Laboratory data

| composition | formation enthalpy [kcal/mol], measured |
|---|---|
| CdS (298 K) | -37.6 |